The gap is 1.2 eV for Ir3Si5 and 0 eV for Ir3Y.